Measured properties

| compound | standard entropy [cal/(mol K)], measured |
|---|---|
| FeTe0.9 (β, 298 K) | 19.14 |
| TaC (S298 - S0, without zero-point entropy, 298 K) | 10.1 |
| PbTiO3 (distorted CaTiO3 type, 298 K) | 26.75 |
| ZrSiO4 (zircon, 298.15 K) | 20.2 |
| FeSi2 (β-lebanite, 298 K) | 13.3 |
| GeO (brown, 298 K) | 12 |
| UCd11 (298 K) | 139.4 |
| KCl (298 K) | 19.75 |
| NiCl2 (298 K) | 23.35 |
| RbF (298 K) | 19.2 |
| FeS (α, 298 K) | 14.41 |
| WSi2 (298 K) | 15.3 |
| AgI (298 K) | 26.8 |
| ReSi2 (298 K) | 15.5 |
| U4O9 (298 K) | 80.3 |
| CaB4O7 (crystalline, 298 K) | 32.2 |
| Rh (fcc, 298 K) | 7.53 |
| Na2B4O7 (crystalline, 298 K) | 45.3 |
| CaSO4(H2O)0.5 (β, micro form, 298 K) | 32.1 |
| CrN (298 K) | 8.9 |
| Bi (298 K) | 13.58 |
| Sn (I41/amd, β (white tin)) | 12.29 |
| CoO (cubic, 298 K) | 12.66 |
| Sr2MgSi2O7 (298 K) | 56.62 |